Eu2O3 (E_g = 4.3 eV) is a wide-gap material.

Er has no bandgap: it is a metal.